## MgAl2O4 (given as specific gravity)
Experimental results
density: 3.6 g/cm³

## LaCl3 (hexagonal)
Experimental results
density: 3.818 g/cm³

## Gd2Mo7O24(H2O)8 (powder)
Experimental results
density: 3.489 g/cm³

## FeSO4(NH4)2SO4(H2O)6
Experimental results
density: 1.81 g/cm³